{"formula": "HgSe (6e+18 carriers per cm³, total, n-type, 300 K)", "source": "measured", "thermal conductivity [W/(cm K)]": 0.035}